Measured properties

Sr2P2O7 (α, orthorhombic) by measurement -> unit cell a = 8.87 Å, c = 5.39 Å
Dy3Al2 (P42/mnm, Zr3Al2 type) by measurement -> unit cell a = 8.17 Å, c = 7.52 Å
Eu2CuS3 (orthorhombic) by measurement -> unit cell a = 10.35 Å, b = 12.86 Å, c = 3.95 Å
(NH4)2PdBr6 (Fm-3m, K2PtCl6 type, cubic) by measurement -> unit cell a = 10.33 Å
La0.5Ca0.5MnO3 (orthorhombic perovskite, 298 K) by measurement -> unit cell a = 5.42 Å, b = 7.64 Å, c = 5.42 Å
ZnMoTeO6 (orthorhombic) by measurement -> unit cell a = 5.25 Å
Tl1.6Ca1.8Ba2Cu3.1O10.1 (Tl2223, body-centered tetragonal) by measurement -> unit cell a = 3.82 Å, c = 36.26 Å
HgTe by measurement -> unit cell a = 6.42 Å
Ti3AlC2 (P63/mmc, 312 MAX phase) by measurement -> unit cell a = 3.08 Å
In0.52Al0.48As by measurement -> unit cell a = 5.87 Å
Li8SiN4 (tetragonal) by measurement -> unit cell a = 10.22 Å, c = 9.54 Å
As2Se3 (high-pressure modification, As2Te3 type) by measurement -> unit cell a = 13.37 Å, b = 3.73 Å, c = 9.31 Å